Reported measurements

composition	unit cell (measured)
ThGe2 (ZrSi2 type)	a = 4.223 Å, b = 16.911 Å, c = 4.052 Å
LuRu3B2 (P6/mmm, hexagonal CeCo3B2 type)	a = 5.454 Å
CaAl2Si2O8 (anorthite (triclinic))	a = 8.182 Å, b = 12.869 Å, c = 14.169 Å
Pb6Ca4(PO4)6(OH)2 (P63/m, apatite)	a = 9.691 Å, c = 7.13 Å